Reported measurements

composition, source, density [g/cm³]
Na2C2 (288 K), experimental, 1.6
"B2O3 (amorphous, vitreous, well-annealed glass, 295 K)", experimental, 1.8
"As (yellow, cubic)", experimental, 2
Ba3Zn2Fe24O41 (Z-type hexaferrite), experimental, 5.4
"Mo (polycrystal, 99.95% pure, 0.45 mm rolled sheet, fully dense)", experimental, 10
"Ca6Al2(SO4)3(OH)12(H2O)26 (ettringite, natural mineral)", experimental, 1.8
Ga (relative to water), experimental, 5.9
"Na2HAsO4(H2O)7 (monoclinic, 298 K)", experimental, 1.9